- NH4LiSO4 (phase II, S-O(4), uncorrected for thermal motion, for S-O, 298 K): bond length (experimental) 1.46 Å